Measurements on KMg3AlSi3O10(OH)2 (phlogopite, for Ar) yield an activation energy of diffusion of 48 kcal/mol. By experiment, one obtains for Ag0.956In0.044 (for Ag, 919 to 1161 K) an activation energy of diffusion of 43 kcal/mol. By experiment, one obtains for KAlSi3O8 (sanidine, for Ar) an activation energy of diffusion of 41 kcal/mol. Measurements on WS2 (film, hexagonal, in sulfide scale grown on W, for W, 973 to 1473 K) yield an activation energy of diffusion of 9.2 kcal/mol. Measurements on NiO (very pure crystals, small Cr concentrations, for Cr) yield an activation energy of diffusion of 67 kcal/mol. Measurements on Ag (for Hg) yield an activation energy of diffusion of 38 kcal/mol. By experiment, one obtains for Mo0.162Nb0.838 (intrinsic diffusion coefficient, for Nb) an activation energy of diffusion of 131 kcal/mol. Measurements on Cu0.72Zn0.28 (α, intrinsic diffusion coefficient in alloy, for Cu, 973 to 1183 K) yield an activation energy of diffusion of 43 kcal/mol.